compound & method & density [g/cm³] \\
\hline
Ca10(SiO4)(PO4)4(SO4)F2 (hexagonal, calculated from X-ray cell) & experiment & 3.1 \\
Cs10(H2O)18Mn4S(SnS4)4 (triclinic, calculated from lattice parameters) & experiment & 3.1 \\
UN & experiment & 14 \\
CsPbF3 & experiment & 6 \\
Al2O3 (powder, gamma, specific gravity) & experiment & 3.6 \\
NiAs (P63/mmc, nickeline) & experiment & 7.7 \\
BN (cubic, approximate) & experiment & 3.5 \\
InCl & experiment & 4.2 \\